Ti (at STP) was studied experimentally, and its density equals 4540 kg/m³. As measured, SiC (ceramic, hot pressed) is found to have a density of 3150 kg/m³. SrTiO3 (cubic m3m) was studied experimentally, and its density equals 5110 kg/m³. As measured, Fe2.4Ti0.6O4 (titanomagnetite TM60) is found to have a density of 4940 kg/m³.